Reported measurements

formula, source, static permittivity
"KH2PO4 (clamped, in the basal plane)", experimental, 45
"LiNbO3 (film, polycrystalline, random grain orientation, ion-beam sputtered on n-Si)", experimental, 29
"Be3Al2Si6O18 (beryl, shortest charging time, in the basal plane)", experimental, 7.6
"NaAlSiO4 (nepheline, at 50 Hz)", experimental, 6.2
"PbTi0.48Zr0.52O3 (ceramic, poled, constant stress (free), along a)", experimental, 1180
KVO3 (along Z), experimental, 9.5
"LaAlO3 (ceramic, 96% dense, at 8 GHz, 300 K)", experimental, 21
"Ca0.71Nd0.29Ti0.71Al0.29O3 (ceramic, microwave frequency)", experimental, 45
"TiO2 (P42/mnm, ceramic, rutile, at 1 MHz, 293 K)", experimental, 80
"RbH2AsO4 (constant stress (unclamped), in the basal plane)", experimental, 41
"PrTi0.5W0.5O4 (ceramic, scheelite, microwave frequency)", experimental, 20
GaAs (high resistivity), experimental, 13
"PbZr0.35Ti0.65O3 (film, 1 kHz-1 MHz, low field)", experimental, 1200
"S (sublimed sulfur, at 100 kHz, 298 K)", experimental, 3.7
"Mg3B2O6 (ceramic, at 16 GHz)", experimental, 7.2
"LaAlO3 (film, at 1 MHz, MOCVD film on Pt)", experimental, 25